When Si (vacancy diffusion, for As) is measured, the diffusion prefactor D0 is 0.32 cm²/s. When Nb (Im-3m, bcc, dilute H, below 250 K, for H) is measured, the diffusion prefactor D0 is 9e-05 cm²/s. Researchers measured Nb0.025Zr0.95Mo0.025 (polycrystal, for Zr, 1473 to 1773 K) and found that its diffusion prefactor D0 is 0.009 cm²/s. When Fe (α, for V, 1058 to 1172 K) is measured, the diffusion prefactor D0 is 120 cm²/s. When ZrO2 (interdiffusion, for O, 1148 to 1323 K) is measured, the diffusion prefactor D0 is 0.000136 cm²/s. Researchers measured NaAlSi3O8 (albite, for Ar, 673 to 1123 K) and found that its diffusion prefactor D0 is 0.0016 cm²/s. When TiO2 (P42/mnm, rutile, in air, for Ti, along a) is measured, the diffusion prefactor D0 is 0.002 cm²/s. Researchers measured GaAs (intrinsic carrier density, from indiffusion profiles, Fermi-level analysis, for Si) and found that its diffusion prefactor D0 is 52000 cm²/s. Researchers measured Fe (Im-3m, α, paramagnetic range, for Fe, 1082 to 1178 K) and found that its diffusion prefactor D0 is 1.9 cm²/s. Researchers measured Re (chemical diffusion, dilute solute, for C, 1503 to 2003 K) and found that its diffusion prefactor D0 is 0.1 cm²/s. When Zr (α, chemical diffusion, average over directions, for O, 673 to 873 K) is measured, the diffusion prefactor D0 is 9.4 cm²/s. When V (α, for D, 233 to 573 K) is measured, the diffusion prefactor D0 is 0.00037 cm²/s. When Mo (for Cs, 1273 to 1743 K) is measured, the diffusion prefactor D0 is 8.7e-11 cm²/s. Researchers measured Ge (for As, 973 to 1173 K) and found that its diffusion prefactor D0 is 2.1 cm²/s. When V (for V, 973 to 1323 K) is measured, the diffusion prefactor D0 is 0.107 cm²/s. Researchers measured Fe (α (bcc), for N) and found that its diffusion prefactor D0 is 0.003 cm²/s.